Values from experiment

As measured, Al (373 K) is found to have a thermal conductivity of 229 W/(m K).
As measured, Se (in the basal plane, 300 K) is found to have a thermal conductivity of 1.3 W/(m K).